Values from experiment

When Pr2O3 (hexagonal, 298 K) is measured, the density is 6.9 g/cm³.
When SiO2 (amorphous, before high-pressure densification) is measured, the density is 2.22 g/cm³.
When Pu (δ′, tetragonal, phase stable 451 to 476 C) is measured, the density is 16 g/cm³.
When CaAl(PO4)(OH)2(H2O) (C2221, foggite, measured specific gravity) is measured, the density is 2.78 g/cm³.
Researchers measured Nd4(GeS4)3 (trigonal) and found that its density is 4.606 g/cm³.
Researchers measured Sc2(SO4)3 (rhombohedral) and found that its density is 2.579 g/cm³.
Researchers measured Ta and found that its density is 16.46 g/cm³.
Researchers measured Mn (β, quenched sample, 298 K) and found that its density is 7.243 g/cm³.